Laboratory data

## Yb2(WO4)3 (orthorhombic, along b, 473 to 1073 K)
Measured results
linear thermal expansion coefficient: -2.65 10⁻⁶/K

## TiB2 (ceramic, 298 to 1273 K)
Measured results
linear thermal expansion coefficient: 7.6 10⁻⁶/K

## Ca(OH)2 (portlandite, along c, 273 to 373 K)
Measured results
linear thermal expansion coefficient: 33 10⁻⁶/K

## BeO (ceramic, 298 to 373 K)
Measured results
linear thermal expansion coefficient: 8 10⁻⁶/K

## Ir (fcc)
Measured results
linear thermal expansion coefficient: 6.84 10⁻⁶/K

## MgO (659 K)
Measured results
linear thermal expansion coefficient: 13.5 10⁻⁶/K

## Fe (bcc, 293 to 313 K)
Measured results
linear thermal expansion coefficient: 11.8 10⁻⁶/K

## InAs (800 K)
Measured results
linear thermal expansion coefficient: 5.92 10⁻⁶/K